Measured properties

## Mg2SiO4 (forsterite)
Experimental results
unit cell: a = 5.99 Å, b = 4.78 Å, c = 10.26 Å

## Mn (α-Mn)
Experimental results
unit cell: a = 8.912 Å

## ScPO4 (I41/amd, ZrSiO4 type)
Experimental results
unit cell: a = 6.578 Å, c = 5.79 Å

## MgFe4(SO4)6(OH)2(H2O)20 (powder, magnesiocopiapite)
Experimental results
unit cell: a = 7.345 Å, b = 18.794 Å, c = 7.389 Å

## MgCaAl(PO4)2(OH)(H2O)4 (overite, orthorhombic)
Experimental results
unit cell: b = 18.74 Å

## NaBr(H2O)2
Experimental results
unit cell: a = 6.757 Å, b = 10.431 Å, c = 6.513 Å

## Bi2Pb0.3Sr2Ca2Cu2.6Co0.4O10.0932 (ceramic, Bi-2223, orthorhombic, nominal composition, sample 69% Bi-2223 with Bi-2212, sintered at 820 C)
Experimental results
unit cell: a = 5.403 Å, b = 5.352 Å, c = 36.846 Å

## Kr (Fm-3m, fcc)
Experimental results
unit cell: a = 5.64 Å